Experimental results

- Ti0.56Fe2.44O4 (spinel, along [100], 290 K): saturation magnetostriction (lab-measured) 170 10⁻⁶
- Fe (along [111], 298 K): saturation magnetostriction (lab-measured) -21 10⁻⁶